Experiments find that BN (R3m, rhombohedral, to zincblende, on loading) has a transition pressure of 8 GPa. Experiment gives HfO2 (ortho I, to ortho II (cotunnite-type), kinetic limit on compression, not equilibrium, 298 K) a transition pressure of 26 GPa. Experiment gives PuBi (Fm-3m, NaCl type, to tP2-MnHg type, 298 K) a transition pressure of 10 GPa. Experiment gives SiO2 (coesite, to stishovite, 1803 K) a transition pressure of 10.1 GPa. Experiment gives Ge (hP1-BiIn type, to oC16-Si type; lower stability limit of new phase, 298 K) a transition pressure of 102 GPa. Experiment gives CaCO3 (CaCO3-III, to CaCO3-VI, 298 K) a transition pressure of 15.5 GPa. Experiment gives Si (P63/mmc, hcp, to fcc, approximate) a transition pressure of 78 GPa. Experiment gives Sr (Im-3m, bcc (Sr-II), to tI4 beta-Sn type (Sr-III), 298 K) a transition pressure of 24.4 GPa. Experiment gives Rb (Im-3m, bcc, to fcc) a transition pressure of 7 GPa. Experiment gives Ca(OH)2 (to amorphous, reversible, metastable amorphization) a transition pressure of 11 GPa. Experiments find that KI (Fm-3m, NaCl type, to CsCl structure) has a transition pressure of 1.9 GPa. Experiment gives Pb a transition pressure of 13 GPa.